In the laboratory, Au (value at absolute zero) shows a Debye temperature of 165 K.
In the laboratory, HfV2 (Laves) shows a Debye temperature of 187 K.
According to lab measurements, Gd (calorimetric, 293 K) has a Debye temperature of 150 K.
According to lab measurements, Hf (from liquid-helium-range heat capacity, calorimetric) has a Debye temperature of 252 K.
According to lab measurements, Fe (from room-temperature elastic data, elastic) has a Debye temperature of 461 K.
In the laboratory, Re (from Debye-Waller factor) shows a Debye temperature of 291 K.
In the laboratory, Hg (rhombohedral) shows a Debye temperature of 71.9 K.
In the laboratory, CaO (Fm-3m, rock salt, Hill average from single-crystal constants, elastic, 298 K) shows a Debye temperature of 674.9 K.
According to lab measurements, Ti0.65Nb0.35 (approximate composition, about 35 at.% Nb) has a Debye temperature of 222 K.
According to lab measurements, W (approximate value) has a Debye temperature of 310 K.
According to lab measurements, Cu3Au (disordered, calorimetric) has a Debye temperature of 269 K.
According to lab measurements, Hf (chosen to fit specific heat at 100-300 K, calorimetric, 100 to 300 K) has a Debye temperature of 213 K.
In the laboratory, LiF (from low-temperature T^3 heat capacity, calorimetric) shows a Debye temperature of 730 K.
In the laboratory, ZrSiO4 (zircon, metamict, metamict (radiation-damaged), another sample, Hill average, elastic, 298 K) shows a Debye temperature of 607.5 K.
In the laboratory, Pb (limit as T approaches 0 K) shows a Debye temperature of 105 K.
In the laboratory, Ni (for T near half the Debye temperature, calorimetric) shows a Debye temperature of 440 K.
According to lab measurements, RbCaF3 (Pm-3m, perovskite, Hill average of measured single-crystal constants, elastic, 298 K) has a Debye temperature of 358.7 K.
According to lab measurements, Zr (calorimetric, 0 K) has a Debye temperature of 282 K.
In the laboratory, Si (cubic, calorimetric) shows a Debye temperature of 652 K.
In the laboratory, HfNi2Al (Heusler) shows a Debye temperature of 287 K.
According to lab measurements, Cu (approximate value) has a Debye temperature of 340 K.
In the laboratory, Rb (cubic, elastic, 0 K) shows a Debye temperature of 55.31 K.
According to lab measurements, Ne (solid) has a Debye temperature of 75.1 K.
In the laboratory, Cu (fitted to specific heat curve, calorimetric) shows a Debye temperature of 309 K.